Values from experiment

Researchers measured Fe2O3 (hematite, canted, weak ferromagnet above Morin transition, 298 K) and found that its magnetic order is antiferromagnetic.

When Ba0.66CuO2 (long-range 3D order below 10 K) is measured, the magnetic order is antiferromagnetic.

When SmTi2Al20 (Fd-3m, CeCr2Al20 type, q = 0 ordering) is measured, the magnetic order is antiferromagnetic.

When NdCo2Si2 (I4/mmm, ThCr2Si2 type, collinear, low temperature) is measured, the magnetic order is antiferromagnetic.

When HoMnO3 (Pnma, orthorhombic perovskite, E-type) is measured, the magnetic order is antiferromagnetic.

Researchers measured PrCu3Fe4O12 (Im-3, A-site-ordered quadruple perovskite) and found that its magnetic order is antiferromagnetic.

When DyPd2Sn is measured, the magnetic order is antiferromagnetic.

When Fe0.65Co0.35 (Im-3m, bcc (A2)) is measured, the magnetic order is ferromagnetic.

Researchers measured BiFeO3 (rhombohedrally distorted perovskite, G-type locally, with long-period incommensurate spin cycloid) and found that its magnetic order is antiferromagnetic.

Researchers measured GdCu4Ag (F-43m, polycrystal, AuBe5 type) and found that its magnetic order is antiferromagnetic.

Researchers measured DyMn2O5 (Pbam, incommensurate, Dy also ordered below 6.5 K) and found that its magnetic order is antiferromagnetic.

Researchers measured Ni (low temperature) and found that its magnetic order is ferromagnetic.